Values from experiment

Q: What formation enthalpy has been measured for Zn3(PO4)2(H2O)4 (β-hopeite, 298 K)?
A: -4091.5 kJ/mol.

Q: What formation enthalpy has been measured for K2CrO4 (298 K)?
A: -1403.7 kJ/mol.

Q: What formation enthalpy has been measured for CaWO4 (tetragonal)?
A: -1641 kJ/mol.

Q: What formation enthalpy has been measured for MnSO4 (orthorhombic)?
A: -1065.2 kJ/mol.